Reported measurements

[measured] Li2O2: density = 2.3 g/cm³
[measured] Li12Si7 (Pnma): density = 1.5 g/cm³
[measured] Li2S (cubic, 298 K): density = 1.6 g/cm³
[measured] Na2Cr2O7(H2O)2: density = 2.3 g/cm³